Laboratory data

- CaIr2 (Laves): superconducting temperature (lab-measured) 6.2 K
- Ag0.175Zn0.825: superconducting temperature (lab-measured) 0.11 K
- YNi2B2C: superconducting temperature (lab-measured) 15.85 K
- YBa2Cu2.82Al0.18O7 (nominal O7, oxygen content not determined): superconducting temperature (lab-measured) 20 K
- ThNiAsN (P4/nmm): superconducting temperature (lab-measured) 4.3 K
- HgBa2CuO5: superconducting temperature (lab-measured) 97 K
- Os2Nb3: superconducting temperature (lab-measured) 1.78 K
- Nb3Sn (Pm-3n, polycrystal, A15, 24.8 at.% Sn): superconducting temperature (lab-measured) 17.8 K